- ZrO2 (monoclinic): density (experimental) 5.82 g/cm³
- CsPbPSe4 (orthorhombic, calculated from the cell): density (experimental) 5.226 g/cm³
- MgNH4AsO4(H2O)6 (Pmn21): density (experimental) 1.932 g/cm³
- AgFe2S3 (silberkies, natural mineral, specific gravity): density (experimental) 4.18 g/cm³
- Ga2S (hexagonal): density (experimental) 4.2 g/cm³
- B4C (reinforcement filament or whisker, from specific gravity): density (experimental) 2.5 g/cm³
- Sr (fcc): density (experimental) 2.6 g/cm³
- GaAs (F-43m, zincblende, 300 K): density (experimental) 5.3 g/cm³
- Y (hexagonal, 298 K): density (experimental) 4.46 g/cm³
- LiI(H2O)2: density (experimental) 2.607 g/cm³
- CdPr2S4 (I-43d, Th3P4 type): density (experimental) 5.36 g/cm³
- VS4 (C2/c, patronite, calculated from cell): density (experimental) 2.834 g/cm³